Experimental results

composition	density (experimental) [kg/m³]
Cu0.706Zn0.294 (cartridge brass, 70/30 by weight, 300 K)	8530